Laboratory data

Sb2Te3 (R-3m, tetradymite type) by measurement -> band gap 0.2 eV
InAs (300 K) by measurement -> band gap 0.4 eV
K2CsSb (p-type photocathode) by measurement -> band gap 1.0 eV
CsBr by measurement -> band gap 7.2 eV
CuAlS2 (I-42d, chalcopyrite) by measurement -> band gap 3.4 eV
CdSe (F-43m, zincblende, 300 K) by measurement -> band gap 1.7 eV
CdSe (film, n-type, microcrystalline) by measurement -> band gap 1.7 eV
CdTe (direct, reflectivity structure at Γ8-Γ6, reflectivity) by measurement -> band gap 1.6 eV
InAs (zero-temperature limit, 0 K) by measurement -> band gap 0.4 eV
Ba4LaGe3SbSe13 by measurement -> band gap 1.5 eV
Cs2BiAgBr6 (double perovskite) by measurement -> band gap 2.2 eV
SiC (hexagonal polytype, listed as wurtzite, indirect, 300 K) by measurement -> band gap 3.0 eV
In0.11Ga0.89N (film, band-edge emission peak, Zn-doped, composition from X-ray diffraction with Vegard's law, photoluminescence, 298 K) by measurement -> band gap 3.1 eV
TiO2 (Pbca, brookite) by measurement -> band gap 3.5 eV
Ru2Si3 (low-temperature, thermal gap, approximate) by measurement -> band gap 0.7 eV
SiC (R3m, 24R, indirect, exciton energy gap, optical absorption, 8 K) by measurement -> band gap 2.7 eV
ZnSe (P63mc, wurtzite, direct, approximate) by measurement -> band gap 2.9 eV
VO2 (low-temperature semiconducting, approximate, photoconductivity onset, 150 K) by measurement -> band gap 0.5 eV
Cu2O by measurement -> band gap 2.2 eV
Na2KSb (p-type, with Cs (S20 multi-alkali photocathode)) by measurement -> band gap 1.0 eV
PbBi2O6 (P-31m, PbSb2O6 type) by measurement -> band gap 1.9 eV
Sb2Se3 (298 K) by measurement -> band gap 1.2 eV
PbO by measurement -> band gap 2.8 eV
NiO (film, n-type, sputtered with 7.4% O2) by measurement -> band gap 4.2 eV